{"formula": "Pd (sublimation enthalpy)", "source": "lab-measured", "cohesive energy [kJ/mol]": 381}
{"formula": "Rh (0 K)", "source": "lab-measured", "cohesive energy [kJ/mol]": 554}
{"formula": "Y (atomization enthalpy at 25 C, 298 K)", "source": "lab-measured", "cohesive energy [kJ/mol]": 425}
{"formula": "Ir (atomisation enthalpy at 298 K, from standard state, 298 K)", "source": "lab-measured", "cohesive energy [kJ/mol]": 665}
{"formula": "W (standard enthalpy of atomisation, 298 K)", "source": "lab-measured", "cohesive energy [kJ/mol]": 849}
{"formula": "BeSe", "source": "lab-measured", "cohesive energy [kJ/mol]": 725}
{"formula": "Be (enthalpy of atomization at 25 C, 298 K)", "source": "lab-measured", "cohesive energy [kJ/mol]": 322}
{"formula": "Ca (standard enthalpy of atomization at 25 C, most stable form, 298 K)", "source": "lab-measured", "cohesive energy [kJ/mol]": 177}
{"formula": "Ir (standard enthalpy of atomisation from the element's standard state, not 0 K energy)", "source": "lab-measured", "cohesive energy [kJ/mol]": 665}
{"formula": "Al (enthalpy of atomization at 298 K, 298 K)", "source": "lab-measured", "cohesive energy [kJ/mol]": 330}
{"formula": "Ag (enthalpy of atomisation at 298.15 K, 298.15 K)", "source": "lab-measured", "cohesive energy [kJ/mol]": 285}
{"formula": "B (atomization enthalpy at 298 K, 298 K)", "source": "lab-measured", "cohesive energy [kJ/mol]": 563}
{"formula": "Ce (atomisation enthalpy at 298 K from standard-state element, 298 K)", "source": "lab-measured", "cohesive energy [kJ/mol]": 420}
{"formula": "P (red, atomization enthalpy at 298 K, 298 K)", "source": "lab-measured", "cohesive energy [kJ/mol]": 334}
{"formula": "Cu (atomization enthalpy at 298 K, 298 K)", "source": "lab-measured", "cohesive energy [kJ/mol]": 338}
{"formula": "In (atomization enthalpy of standard state, 298 K)", "source": "lab-measured", "cohesive energy [kJ/mol]": 243}
{"formula": "La (atomization enthalpy at 298 K, 298 K)", "source": "lab-measured", "cohesive energy [kJ/mol]": 431}
{"formula": "Fe (standard enthalpy of atomisation at 298.15 K, 298 K)", "source": "lab-measured", "cohesive energy [kJ/mol]": 416}
{"formula": "K (enthalpy of atomization at 25 °C, 298 K)", "source": "lab-measured", "cohesive energy [kJ/mol]": 90}
{"formula": "Ga (atomization enthalpy at 25 C, 298 K)", "source": "lab-measured", "cohesive energy [kJ/mol]": 272}
{"formula": "PdTe", "source": "lab-measured", "cohesive energy [kJ/mol]": 626}
{"formula": "Sc (atomization enthalpy at 25 C, 298 K)", "source": "lab-measured", "cohesive energy [kJ/mol]": 378}
{"formula": "Pt (atomization enthalpy of standard state, 298 K)", "source": "lab-measured", "cohesive energy [kJ/mol]": 566}
{"formula": "Cu (enthalpy of atomisation at 298.15 K, 298.15 K)", "source": "lab-measured", "cohesive energy [kJ/mol]": 338}
{"formula": "Sm (atomisation enthalpy)", "source": "lab-measured", "cohesive energy [kJ/mol]": 207}
{"formula": "Mn (enthalpy of atomisation, 298 K)", "source": "lab-measured", "cohesive energy [kJ/mol]": 281}
{"formula": "V", "source": "lab-measured", "cohesive energy [kJ/mol]": 515}
{"formula": "Ho (atomisation enthalpy at 298 K from standard-state element, 298 K)", "source": "lab-measured", "cohesive energy [kJ/mol]": 301}
{"formula": "Am (sublimation enthalpy at 298.15 K, not 0 K, 298.15 K)", "source": "lab-measured", "cohesive energy [kJ/mol]": 284}
{"formula": "BaCl2 (enthalpy of atomisation at 298.15 K, 298 K)", "source": "lab-measured", "cohesive energy [kJ/mol]": 1280}
{"formula": "Ag (enthalpy of atomization at 25 C, 298 K)", "source": "lab-measured", "cohesive energy [kJ/mol]": 289}
{"formula": "Zn (sublimation enthalpy at 298 K, 298 K)", "source": "lab-measured", "cohesive energy [kJ/mol]": 130}